Values from experiment

- K4Pt2(P2O5H2)4Br2(H2O)2 (I4/mmm): unit cell (measured) a = 9.483 Å, c = 15.672 Å
- Te6Cl2O11 (powder): unit cell (measured) a = 6.77 Å, b = 11.77 Å, c = 15.2 Å
- RuAsTe (arsenopyrite type, 298 K): unit cell (measured) b = 6.302 Å
- Gd2(W0.6667V1.3333)O7 (Fd-3m, cubic): unit cell (measured) a = 10.234 Å
- MnAl(PO3OH)2(OH)(H2O)6 (sinkankasite, triclinic): unit cell (measured) a = 9.58 Å
- Yb2O3 (Ia-3, D5_3 (bixbyite type)): unit cell (measured) a = 10.39 Å
- CuInTe2 (I-42d, chalcopyrite): unit cell (measured) a = 6.167 Å
- Cu3Sb (Fm-3m, Fe3Al type (D0_3), high-temperature phase): unit cell (measured) a = 6.012 Å
- YbF3 (orthorhombic): unit cell (measured) a = 6.216 Å, b = 6.786 Å, c = 4.434 Å
- Ta2O5 (orthorhombic): unit cell (measured) a = 6.198 Å, b = 40.29 Å, c = 3.888 Å
- Al11(PO4)9(OH)6(H2O)38 (vashegyite): unit cell (measured) a = 10.773 Å, b = 14.991 Å, c = 20.626 Å
- Zn(NH3)6I2 (K2PtCl6 type): unit cell (measured) a = 10.96 Å
- VC0.81 (fcc): unit cell (measured) a = 4.159 Å
- V3Co0.9Rh0.1 (Pm-3n, Cr3Si type): unit cell (measured) a = 4.69 Å
- AlF3 (R-3, D0_14): unit cell (measured) a = 4.925 Å, c = 12.447 Å
- TaMn2 (P63/mmc, C14): unit cell (measured) a = 4.87 Å, c = 7.96 Å
- LaO0.8F0.2FeAs (P4/nmm, powder, tetragonal): unit cell (measured) a = 4.03 Å, c = 8.716 Å
- Ni3GeTe5 (hexagonal): unit cell (measured) a = 13.408 Å, c = 16.175 Å
- SrTiO3 (Pm-3m, film, cubic perovskite, epitaxial layer between YBa2Cu3O7 films): unit cell (measured) a = 3.905 Å
- Dy3Ba5Cu8O18: unit cell (measured) a = 3.833 Å, b = 3.867 Å, c = 31.025 Å
- Rb2MnCl4 (I4/mmm, powder, K2NiF4 type): unit cell (measured) a = 5.049 Å
- Ni3Sn2S2 (rhombohedral): unit cell (measured) a = 5.461 Å
- AlSi5N7O (β): unit cell (measured) a = 7.636 Å
- RbBe2F5: unit cell (measured) c = 6.12 Å